Experimental results

Experiment gives MnF2 (rutile type, four of the six M-X bonds, for Mn-F) a bond length of 2.131 Å.
Experiment gives CdSb (orthorhombic, for Sb-Sb) a bond length of 2.81 Å.
Experiment gives Y2O3 (Mn2O3 type, cubic, for Y-O) a bond length of 2.27 Å.
Experiments find that Ca3Si2O10H6 (afwillite, Si(1)-O(7), for Si-O) has a bond length of 1.61 Å.
Experiments find that IrAs3 (Im-3, skutterudite, for Ir-As, 298 K) has a bond length of 2.44 Å.
Experiments find that Na6B18Se17 (C2/c, average, seleno bridge, for B-Se, 293 K) has a bond length of 1.962 Å.
Experiments find that Ce2Mg3(NO3)12(H2O)24 (approximate, twelve nearest oxygen neighbours, for Ce-O) has a bond length of 2.65 Å.
Experiment gives La(Fe0.95Al0.05)13 (amorphous, for Fe-Fe) a bond length of 2.55 Å.
Experiments find that Al2O3 (for Al-O) has a bond length of 1.85 Å.
Experiments find that H2O2 (solid, for O-H) has a bond length of 0.988 Å.
Experiments find that PbCl2 (for Pb-Cl) has a bond length of 2.86 Å.
Experiment gives AgO (P21/c, Ag2 (Ag2+) site, longer pair, for Ag-O) a bond length of 2.027 Å.